{"formula": "PbF2 (film, at 550 nm, evaporated layer)", "source": "experimental", "refractive index": 1.75}
{"formula": "Ba0.7Sr0.3TiO3 (film, at 400 nm, on MgO-buffered Si)", "source": "experimental", "refractive index": 2.3129}
{"formula": "Ta2O5 (amorphous, film, waveguide film)", "source": "experimental", "refractive index": 2.2}
{"formula": "Mn2(OH)3Cl (Pnma, at 589 nm, kempite, greatest principal value)", "source": "experimental", "refractive index": 1.698}